Reported measurements

Q: What density has been measured for FeS2 (pyrite, 298 K)?
A: 4970 kg/m³.

Task: give the experimental result for PbSe (cubic, 288 K).
Answer: density 8100 kg/m³